Laboratory data

Researchers measured ZnBr2 (277 K) and found that its density is 4.219 g/cm³. When YVO4 (300 K) is measured, the density is 4.23 g/cm³. Researchers measured Na3K(AlSiO4)4 (P63, nepheline) and found that its density is 2.619 g/cm³. Researchers measured NaNH2 and found that its density is 1.35 g/cm³.